Experimental results

compound & method & elastic constant C11 [GPa] \\
\hline
Ti0.862Cr0.138 (Im-3m, bcc, 300 K) & experiment & 139.9 \\
Si (cubic) & experiment & 167 \\
Zn (hexagonal) & experiment & 179.09 \\
W (cubic, 1473 K) & experiment & 460.46 \\
Er (hexagonal, 298 K) & experiment & 84.1 \\
Fe0.940Si0.060 (cubic, adiabatic, 298 K) & experiment & 218.6 \\
Mg (adiabatic, 298 K) & experiment & 59.43 \\
RbCl (295 K) & experiment & 36.3 \\